| compound | volume thermal expansion coefficient [10⁻⁶/K], lab-measured |
|---|---|
| CaSO4 (anhydrite, 298 K) | 41.8 |
| CaF2 (325 K) | 58 |
| C (graphite) | 23.6 |
| Pb (Fm-3m, fcc (A1), 298 K) | 87.3 |
| Yb2W2.5Mo0.5O12 (orthorhombic, 473 to 1073 K) | -18.36 |
| Fe2O3 (hematite, 473 K) | 26.9 |
| RhSb2 (300 K) | 37 |
| Ca3Al2(SiO4)3 (garnet, 673 K) | 23 |
| CaMgSiO4 (monticellite, 673 K) | 36 |
| Se (298 K) | 111 |
| TlBr (Pm-3m, CsCl type, 293 K) | 151.8 |
| KBr (300 K) | 117.4 |